Reported measurements

Q: What magnetic order has been measured for Fe2SiO4 (Pnma, olivine (fayalite), collinear, partially canted at lower temperature)?
A: antiferromagnetic.

Q: What magnetic order has been measured for Fe2.4Ti0.6O4 (titanomagnetite)?
A: ferrimagnetic.